Values from experiment

GaN (P63mc, wurtzite) by measurement -> electronic permittivity 5.8
NaBr (Fm-3m, NaCl structure, square of refractive index) by measurement -> electronic permittivity 2.62
CsI (low temperature) by measurement -> electronic permittivity 3.09
Pb0.61Sn0.39Te (8e+17 carriers per cm³, p-type, 80 K) by measurement -> electronic permittivity 60
PbI2 (2H, along c) by measurement -> electronic permittivity 5.9
C (Fd-3m, diamond, square of refractive index) by measurement -> electronic permittivity 5.66
InP (F-43m, zinc blende, 300 K) by measurement -> electronic permittivity 9.52
InAs (cubic) by measurement -> electronic permittivity 12.25